## Ca2Al0.552Fe1.448O5
Measured results
unit cell: a = 5.381 Å, b = 14.613 Å, c = 5.591 Å

## Mn1.94Al0.06O3 (Ia-3, β-Mn2O3 type, cubic)
Measured results
unit cell: a = 9.397 Å